Experiments find that Sm2S3 has a density of 5.73 g/cm³. Experiment gives Co (printed as specific gravity) a density of 8.9 g/cm³. Experiment gives ZnIn2Se4 (defect chalcopyrite) a density of 5.44 g/cm³. Experiment gives TaC0.99 (Fm-3m, B1) a density of 14.48 g/cm³. Experiment gives MnSe a density of 5.59 g/cm³. Experiments find that CuO (C2/c, tenorite, synthetic) has a density of 6.45 g/cm³. Experiment gives MnTiO3 (pyrophanite (MnTiO3-I)) a density of 4.54 g/cm³. Experiment gives Rb4Sn5P4Se20 (trigonal, experimental) a density of 4.64 g/cm³. Experiment gives CaO (Fm-3m, rock salt, 299 K) a density of 3.3453 g/cm³. Experiment gives MgV3O8 (orthorhombic, calculated from X-ray cell) a density of 3.42 g/cm³. Experiments find that PbCuAl2(SO4)2(OH)6 (R-3m, osarizawaite) has a density of 4.2 g/cm³. Experiment gives Y1.5La1.5Si1.75Se7 (hexagonal, calculated from X-ray cell) a density of 5.3707 g/cm³. Experiments find that BeCl2 (298 K) has a density of 1.899 g/cm³. Experiment gives Al2O3 (R-3c, ruby, Cr-doped (ruby)) a density of 4 g/cm³. Experiments find that PtS2 (hexagonal, 298 K) has a density of 7.85 g/cm³. Experiments find that Cu3(CO3)2(OH)2 (azurite, given as specific gravity) has a density of 3.8 g/cm³. Experiment gives Zn (given as specific gravity) a density of 7.2 g/cm³. Experiments find that Mg6Mn2(CO3)(OH)16(H2O)4 (desautelsite, calculated from X-ray cell) has a density of 2.1 g/cm³. Experiments find that NaNd(SO4)2 (P-1) has a density of 3.88 g/cm³. Experiment gives Zn3P2 (given as relative density) a density of 4.55 g/cm³. Experiment gives Dy (hcp) a density of 8.56 g/cm³. Experiment gives Tb2O3 (cubic) a density of 7.81 g/cm³. Experiments find that ZnFe(SO4)2(OH)(H2O)4 (P21/m, chaidamuite, measured specific gravity) has a density of 2.722 g/cm³. Experiments find that Nd (given as specific gravity, 293 K) has a density of 7.004 g/cm³.